Values from experiment

According to lab measurements, Be (Im-3m, β, bcc, above 1270 C) has a unit cell of a = 2.551 Å. In the laboratory, Nb3Ge (Pm-3n, film, A15) shows a unit cell of a = 5.139 Å. According to lab measurements, Ba2SiS4 (orthorhombic) has a unit cell of a = 8.923 Å. In the laboratory, GaAs0.65Sb0.35 (film, vacuum evaporated) shows a unit cell of a = 5.81 Å. According to lab measurements, Ca2(In0.5Fe0.5)(PO4)(P2O7) has a unit cell of a = 6.448 Å, b = 6.727 Å, c = 19.46 Å. In the laboratory, NaHSO4(H2O) (matteuccite) shows a unit cell of a = 8.22 Å, b = 7.79 Å, c = 7.81 Å. In the laboratory, Bi0.5Pb0.5Mn0.5Ti0.5O3 (cubic perovskite, 298 K) shows a unit cell of a = 3.97 Å. In the laboratory, K2Cd(CN)4 (Fd-3m, spinel) shows a unit cell of a = 12.84 Å. In the laboratory, KP15 (triclinic) shows a unit cell of a = 22.74 Å, b = 9.69 Å, c = 7.21 Å. In the laboratory, CaRb2(PO3)4 (P21/n setting) shows a unit cell of a = 11.436 Å, b = 13.352 Å, c = 7.908 Å. In the laboratory, PbSe2O5 (monoclinic) shows a unit cell of a = 4.515 Å, b = 9.503 Å, c = 11.618 Å. In the laboratory, EuSi (TlI type) shows a unit cell of a = 4.72 Å, b = 11.15 Å, c = 3.99 Å. According to lab measurements, Y2Ti2SiO9 (trimounsite-(Y), natural mineral) has a unit cell of a = 12.299 Å, b = 11.12 Å, c = 4.858 Å. In the laboratory, Ca6(Al12Si18O60)(H2O)36 (cowlesite) shows a unit cell of a = 11.27 Å, b = 15.25 Å, c = 12.61 Å. In the laboratory, Cr3Ni2SiC (cubic) shows a unit cell of a = 10.628 Å. In the laboratory, Zr5Sb3Zn (P63/mcm, Hf5Sn3Cu type) shows a unit cell of a = 8.555 Å, c = 5.82 Å. According to lab measurements, Si3N4 (P63/m, β) has a unit cell of a = 7.618 Å, c = 2.915 Å. According to lab measurements, PdF2 (P42/mnm, rutile) has a unit cell of a = 4.931 Å, c = 3.367 Å. According to lab measurements, La0.5Dy1.5PbSi2S8 (trigonal) has a unit cell of a = 8.894 Å, c = 26.239 Å. In the laboratory, ZrNi (orthorhombic) shows a unit cell of a = 3.268 Å, b = 9.937 Å, c = 4.101 Å. In the laboratory, Ca(Ca0.5Re0.5)O3 (orthorhombic) shows a unit cell of a = 5.67 Å, b = 8.05 Å, c = 5.78 Å. According to lab measurements, TiFeGe (TiFeSi type, orthorhombic) has a unit cell of a = 7.155 Å, b = 11.025 Å, c = 6.405 Å. In the laboratory, Ag3Al (P4132, beta-Mn type) shows a unit cell of a = 6.92 Å. In the laboratory, Tl2CaBa2Cu2O8 (I4/mmm, ceramic, 2122, tetragonal, 298 K) shows a unit cell of a = 3.857 Å, c = 29.39 Å. In the laboratory, PuOI (tetragonal) shows a unit cell of a = 4.042 Å, c = 9.169 Å. In the laboratory, YBa2Cu3O7 shows a unit cell of a = 3.813 Å, b = 3.881 Å, c = 11.63 Å. According to lab measurements, La0.75Gd0.25Ba2Cu3O7 (powder, sintered at 800 C, impurity phases present) has a unit cell of a = 3.907 Å, b = 3.923 Å, c = 11.849 Å. In the laboratory, HgTe (coloradoite, cubic) shows a unit cell of a = 6.46 Å. According to lab measurements, Ca3SiO5 (monoclinic M II, pseudo-orthohexagonal axes, 1273 K) has a unit cell of a = 12.342 Å, b = 7.143 Å, c = 25.434 Å. According to lab measurements, Dy2Al0.8Si2.2O3.8N3.2 (tetragonal M' phase) has a unit cell of a = 7.655 Å, c = 4.955 Å. In the laboratory, Tb2Si2O7 (powder, type B (triclinic)) shows a unit cell of a = 6.623 Å, b = 6.684 Å, c = 12.101 Å. In the laboratory, GdB4 shows a unit cell of a = 7.13 Å.